## Y2Ru3Si5 (P4/mnc, Sc2Fe3Si5 type)
Measured results
unit cell: a = 10.68 Å, c = 5.623 Å

## YClH2 (R-3m)
Measured results
unit cell: a = 3.712 Å, c = 29.346 Å

## NbSe2 (2H)
Measured results
unit cell: a = 3.446 Å, c = 12.55 Å

## Ba2La4Ti5O18 (R-3, 18R)
Measured results
unit cell: a = 5.581 Å, c = 41.056 Å

## Na6CdSn4S12 (monoclinic)
Measured results
unit cell: a = 6.622 Å, b = 11.489 Å, c = 6.999 Å

## TlMnF3 (cubic, 60 K)
Measured results
unit cell: a = 4.238 Å

## Ca10(SiO4)3(SO4)3(OH)2 (hydroxylellestadite, monoclinic)
Measured results
unit cell: a = 9.476 Å, b = 9.508 Å, c = 6.919 Å

## CuBr (α, body-centred cubic anion lattice, 758 K)
Measured results
unit cell: a = 4.59 Å

## AuIn2 (Fm-3m, C1 (fluorite or antifluorite type))
Measured results
unit cell: a = 6.5 Å

## ThSe2 (orthorhombic)
Measured results
unit cell: a = 4.42 Å, b = 7.61 Å, c = 9.064 Å

## Na8(AlO2)8(SiO2)16(H2O)24 (gmelinite)
Measured results
unit cell: a = 13.75 Å, c = 10.05 Å

## Na2CoP2O7 (orthorhombic)
Measured results
unit cell: a = 15.378 Å, b = 10.271 Å, c = 7.713 Å

## CdHg(CNS)4 (I-4)
Measured results
unit cell: a = 11.46 Å, c = 4.21 Å

## Bi2O3 (P-421c, film, β (tetragonal))
Measured results
unit cell: a = 7.743 Å, c = 5.63 Å

## GdMnO3
Measured results
unit cell: a = 5.317 Å, b = 5.863 Å, c = 7.433 Å

## Eu2Si2O7 (powder, type F (triclinic))
Measured results
unit cell: a = 8.517 Å, b = 12.848 Å, c = 5.385 Å

## YBa2Cu3O7 (polycrystal, oxygen content 7-δ)
Measured results
unit cell: a = 3.823 Å, b = 3.886 Å, c = 11.666 Å

## GdBa2Cu3O7 (orthorhombic 123 structure, oxygen content 7-δ)
Measured results
unit cell: a = 3.854 Å, b = 3.896 Å, c = 11.701 Å

## Fe2P (hexagonal)
Measured results
unit cell: a = 5.864 Å, c = 3.46 Å

## Ge8Pd21 (I41/a, Pt8Al21 type)
Measured results
unit cell: a = 13.067 Å, c = 10.033 Å

## RhSi (B31)
Measured results
unit cell: a = 5.55 Å

## CeSb (Fm-3m, rock salt)
Measured results
unit cell: a = 6.41 Å

## CaU6O19(H2O)11 (becquerelite)
Measured results
unit cell: a = 13.86 Å, b = 12.38 Å, c = 14.96 Å

## LiAlCl4
Measured results
unit cell: a = 7.007 Å, b = 6.504 Å, c = 12.995 Å